Measured properties

- Bi (trigonal): cohesive energy (experimental) 207.67 kJ/mol
- Ge (Fd-3m, diamond structure, enthalpy of atomisation): cohesive energy (experimental) 376 kJ/mol
- B (atomisation enthalpy at 298 K, 298 K): cohesive energy (experimental) 562.7 kJ/mol
- Ca (Fm-3m, fcc, sublimation enthalpy): cohesive energy (experimental) 178 kJ/mol
- Hf (P63/mmc, hcp, sublimation enthalpy, 298 K): cohesive energy (experimental) 618.46 kJ/mol
- Be (hcp, atomization enthalpy at 298 K, 298 K): cohesive energy (experimental) 324.3 kJ/mol
- Cu (enthalpy of atomization): cohesive energy (experimental) 341 kJ/mol
- Am (enthalpy of atomisation): cohesive energy (experimental) 284 kJ/mol
- B (enthalpy of atomization): cohesive energy (experimental) 563 kJ/mol
- MgS: cohesive energy (experimental) 739 kJ/mol
- Al (atomisation enthalpy at 298 K, 298 K): cohesive energy (experimental) 329.7 kJ/mol
- Cs (enthalpy of atomisation at 298.15 K, 298 K): cohesive energy (experimental) 78.6 kJ/mol
- Si (sublimation enthalpy to Si gas at 1300-1400 C, 1573 to 1673 K): cohesive energy (experimental) 443 kJ/mol
- Fe (enthalpy of atomisation at 298 K, not 0 K, 298 K): cohesive energy (experimental) 415.5 kJ/mol
- V (bcc, atomization enthalpy at 298 K, 298 K): cohesive energy (experimental) 514.2 kJ/mol
- Mn (standard atomization enthalpy): cohesive energy (experimental) 279 kJ/mol